Researchers measured Sr0.5Bi0.5Fe0.5Mn0.5O3 (perovskite, cluster glass state below transition) and found that its Néel temperature is 226 K.
Researchers measured (NH4)Fe3(SO4)2(OH)6 (R-3m, jarosite) and found that its Néel temperature is 62 K.
When KFeF4 (Cmcm) is measured, the Néel temperature is 137 K.
When MnF2 (bc tetragonal) is measured, the Néel temperature is 67 K.
When CrS1.17 is measured, the Néel temperature is 152 K.
When CoCl2 (layered hexagonal) is measured, the Néel temperature is 25 K.
When CeNi12B6 is measured, the Néel temperature is 1.9 K.
When CeCo(In0.9Cd0.1)5 (approximate) is measured, the Néel temperature is 2.8 K.
When UPdIn (second magnetic transition at 8.5 K to state with ferromagnetic moment) is measured, the Néel temperature is 21 K.
When UFeO4 (Pbcn, spin canting below 42 K) is measured, the Néel temperature is 55 K.
Researchers measured GdAgSn (P63/mmc, polycrystal, CaIn2 type, spin-glass-like transition at 15.3 K on further cooling) and found that its Néel temperature is 34 K.
When Ca2RuO4 (Pbca, A-centered mode, dominant in stoichiometric compound) is measured, the Néel temperature is 110 K.
Researchers measured TbMnO3 (Mn sublattice, incommensurate sinusoidal order) and found that its Néel temperature is 41 K.
When LaSrFeO4 is measured, the Néel temperature is 380 K.
Researchers measured MnSe (lower of two listed transition temperatures) and found that its Néel temperature is 160 K.
Researchers measured Fe2O3 (R-3c, α, rhombohedral) and found that its Néel temperature is 945 K.
When GdBa2Cu3O7 is measured, the Néel temperature is 2 K.
Researchers measured EuTiO3 and found that its Néel temperature is 5.3 K.
Researchers measured CeSb (Fm-3m, NaCl type, approximate) and found that its Néel temperature is 16 K.
Researchers measured Sr(Cu0.96Zn0.04)2O3 (approximate, broad maximum near 4% Zn) and found that its Néel temperature is 8 K.
Researchers measured MnTe and found that its Néel temperature is 306 K.
When CrSb2 is measured, the Néel temperature is 274 K.
When Pd2MnAl (B2) is measured, the Néel temperature is 240 K.
When MnPt is measured, the Néel temperature is 973 K.